composition	heat of fusion (measured) [kJ/mol]
BaBr2 (orthorhombic)	32